Laboratory data

As measured, Bi2Te3 (density-of-states, 77 K) is found to have an electron mass of 0.37 m_e.